compound	refractive index (measured)
CaAl2Si2O8 (P-1, at 589 nm, anorthite, low temperature modification, synthetic, least principal value)	1.575
YAlO3 (at 1060 nm, perovskite, along c)	1.9346
C (Fd-3m, at 1500 nm, diamond, natural diamond)	2.386
NaAlSi3O8 (P-1, at 589 nm, albite, least principal value)	1.525
NH4HSO4 (at 589 nm, middle principal value, 298 K)	1.473
NH4Gd(SeO4)2 (at 589 nm, greatest principal value)	1.705
B	3.08
UO4(H2O)2 (at 589 nm, least principal value)	1.58
Ca0.59Sr0.41SiO3 (μ, in the basal plane)	1.639
UO3(H2O)2 (Pbca, at 589 nm, paraschoepite, middle principal value)	1.75
Al3(OH)3(PO4)2(H2O)5 (Pnma, at 589 nm, wavellite, natural, Hellertown, minor F, least principal value)	1.525
Se (at 1150 nm, trigonal, along c, 296 K)	3.573
Si3N4 (amorphous, at 1240 nm, noncrystalline)	1.998
Fe3O4 (film, at 546 nm, magnetite)	2.5
Rb2Mn2(SO4)3 (P213, langbeinite)	1.59
Al12(VO)2V6O35(H2O)30 (at 589 nm, satpaevite, middle principal value)	1.681
U(PO4)(OH)(H2O)2.5 (at 589 nm, vyacheslavite, greatest principal value)	1.73
VO2 (at 1550 nm, semiconducting (insulating) phase)	3.24
Pt (at 4762 nm)	5
SiO2 (amorphous, film, at 350 nm)	1.48
BaTiO3 (film, at 400 nm, tetragonal perovskite, Zn-doped, Zn:Ti 2 mol%, sol-gel on Si, 298 K)	2.15
Ca12Al14O33 (at 589 nm, cubic, may contain some hydroxyl)	1.608
Ge (at 4300 nm)	4.02
TiO2 (P42/mnm, at 5000 nm, rutile, in the basal plane)	2.22
NaNO2 (at 1014 nm, greatest principal value)	1.631
LiF (at 435.8 nm)	1.397
PbAl3(PO4)2(OH)5(H2O) (at 589 nm, plumbogummite)	1.652
GaAs (at 10600 nm)	3.27
LiB3O5 (at 400 nm, least principal value)	1.5899
CaHPO4(H2O)2 (at 589 nm, brushite, least principal value)	1.5392
CsH2PO4 (at 589 nm, least principal value)	1.508
KBr (at 1014 nm)	1.5441